[measured] InN (P63mc, wurtzite, E1, 300 K): zone-centre LO phonon = 596 cm⁻¹
[measured] C (Fd-3m, diamond): zone-centre LO phonon = 1332 cm⁻¹
[measured] InN (P63mc, wurtzite, A1): zone-centre LO phonon = 596 cm⁻¹
[measured] NaCl (Fm-3m, rock-salt, from assignment of second-order Raman spectra): zone-centre LO phonon = 264 cm⁻¹
[measured] NaI (at 77 or 295 K): zone-centre LO phonon = 170 cm⁻¹
[measured] ZnO (along c): zone-centre LO phonon = 575 cm⁻¹
[measured] ZnO (P63mc, wurtzite, A1 (E parallel to c)): zone-centre LO phonon = 574 cm⁻¹
[measured] CdF2 (Fm-3m, fluorite): zone-centre LO phonon = 394 cm⁻¹